{"formula": "RbBr (Fm-3m, rock-salt, 200 K)", "source": "lab-measured", "linear thermal expansion coefficient [10⁻⁶/K]": 34.72}
{"formula": "Ga1.2In0.8Se3 (hexagonal, along a, 300 to 1100 K)", "source": "lab-measured", "linear thermal expansion coefficient [10⁻⁶/K]": 13.8}
{"formula": "RbCl (Fm-3m, NaCl structure, 300 K)", "source": "lab-measured", "linear thermal expansion coefficient [10⁻⁶/K]": 40.2}
{"formula": "Al6Si2O13 (Pbam, mullite)", "source": "lab-measured", "linear thermal expansion coefficient [10⁻⁶/K]": 5.3}
{"formula": "AgGaS2 (I-42d, powder, chalcopyrite, along a, 667 K)", "source": "lab-measured", "linear thermal expansion coefficient [10⁻⁶/K]": 14.6}
{"formula": "SiC (alpha, 1000 K)", "source": "lab-measured", "linear thermal expansion coefficient [10⁻⁶/K]": 5.3}
{"formula": "Fe (mean, mostly over 0-100 C)", "source": "lab-measured", "linear thermal expansion coefficient [10⁻⁶/K]": 11.5}
{"formula": "HfN", "source": "lab-measured", "linear thermal expansion coefficient [10⁻⁶/K]": 6.5}
{"formula": "Ti (P63/mmc, polycrystal, α, hcp, commercially pure, ASTM Grade 1, 294 to 811 K)", "source": "lab-measured", "linear thermal expansion coefficient [10⁻⁶/K]": 9.8}
{"formula": "Bi (in the basal plane, 273 K)", "source": "lab-measured", "linear thermal expansion coefficient [10⁻⁶/K]": 10.48}
{"formula": "SiO2 (amorphous, 373 to 573 K)", "source": "lab-measured", "linear thermal expansion coefficient [10⁻⁶/K]": 0.6}
{"formula": "RbPb2Cl5 (monoclinic, along c)", "source": "lab-measured", "linear thermal expansion coefficient [10⁻⁶/K]": 33}